According to lab measurements, SiO2 (amorphous, film, thermally grown oxide, approximate value) has a band gap of 8.1 eV.

According to lab measurements, Li3Sb (β, cubic) has a band gap of 1.25 eV.

According to lab measurements, TiO2 (unmodified TiO2) has a band gap of 3.2 eV.

According to lab measurements, GaAs (highly doped p-type) has a band gap of 1.43 eV.

In the laboratory, K2PbClGa7S12 (orthorhombic) shows a band gap of 2.54 eV.

According to lab measurements, GaN (P63mc, wurtzite) has a band gap of 3.45 eV.

According to lab measurements, C (indirect, 0 K) has a band gap of 5.48 eV.

According to lab measurements, AlN (P63mc, wurtzite) has a band gap of 6.03 eV.

According to lab measurements, BP has a band gap of 2.02 eV.

In the laboratory, AgAlO2 (β, cristobalite type) shows a band gap of 2.95 eV.

In the laboratory, Na2IrO3 (Mott gap, approximate) shows a band gap of 0.42 eV.

In the laboratory, InBO3 (R-3c, powder, calcite type) shows a band gap of 5.3 eV.

According to lab measurements, Xe (solid, direct) has a band gap of 9.3 eV.

In the laboratory, MnTe (F-43m, film, zincblende, 10 K) shows a band gap of 3.18 eV.

According to lab measurements, C (diamond, indirect, 300 K) has a band gap of 5.47 eV.

In the laboratory, ZnGeP2 shows a band gap of 2.0 eV.

According to lab measurements, Si (diamond, approximate value) has a band gap of 1.08 eV.

In the laboratory, B (extrapolated to 0 K, optical and electrical, 0 K) shows a band gap of 1.35 eV.

In the laboratory, ZnS (direct) shows a band gap of 3.76 eV.

In the laboratory, Ga0.5In0.5P (direct, ordered alloy) shows a band gap of 1.84 eV.

According to lab measurements, InSb (F-43m, sphalerite, at Γ) has a band gap of 0.18 eV.

In the laboratory, GaAs (F-43m, zincblende, 300 K) shows a band gap of 1.42 eV.

According to lab measurements, AlAs (F-43m, zincblende, indirect, 298 K) has a band gap of 2.15 eV.

In the laboratory, AgGaS2 (I-42d, direct, absorption, 300 K) shows a band gap of 2.7 eV.